Bandgap
- Ce₃Pt₃Sb₄: 0.08 eV
- CePt: 0 eV
- PuRu₂: 0 eV
- Pu₃S₄: 0.5 eV